Laboratory data

In the laboratory, Ta (at 10600 nm, listed for 9-11 um band) shows a reflectance of 94 %.
In the laboratory, Pb10Ag3Sb11S28 (Pnma, at 400 nm, owyheeite, R2, higher of two polarisations) shows a reflectance of 46 %.
According to lab measurements, Ag3CuS2 (I41/amd, at 580 nm, jalpaite, R1, lower of two polarised values) has a reflectance of 29.8 %.
In the laboratory, Te (at 800 nm) shows a reflectance of 48 %.
According to lab measurements, Au (at 546 nm, native gold, natural mineral, may contain some Ag, in air) has a reflectance of 77 %.
In the laboratory, Al (at 420 nm, polished surface) shows a reflectance of 86 %.
In the laboratory, Ag3AsS3 (R3c, at 640 nm, proustite, R2, higher of two polarisations) shows a reflectance of 28.5 %.
According to lab measurements, Ge (at 50000 nm) has a reflectance of 36 %.